Q: What magnetic order has been measured for Ba2FeUO6 (ordered perovskite)?
A: ferrimagnetic.

Q: What magnetic order has been measured for Rh2CoSb?
A: ferromagnetic.

Task: give the experimental result for PrBa2Cu3O7 (Pr sublattice order).
Answer: magnetic order antiferromagnetic

Task: give the experimental result for PrPbCoSbO6 (P21/c, polycrystal, double perovskite).
Answer: magnetic order antiferromagnetic

Q: What magnetic order has been measured for KFe3AlSi3O10(OH)2 (annite, ferromagnetic ab-planes stacked antiferromagnetically along c)?
A: antiferromagnetic.

Q: What magnetic order has been measured for FeCl2 (4.2 K)?
A: antiferromagnetic.

Q: What magnetic order has been measured for GdBa2Cu3O7 (Gd moments, oxygen-deficient O(7-delta))?
A: antiferromagnetic.

Task: give the experimental result for Fe2F5(H2O)2 (inverse weberite, frustrated, noncollinear).
Answer: magnetic order ferrimagnetic